Laboratory data

BaSiO3 (298 K) | experimental | formation enthalpy -1618 kJ/mol
Na2UO4 (β, 298.15 K) | experimental | formation enthalpy -1884.6 kJ/mol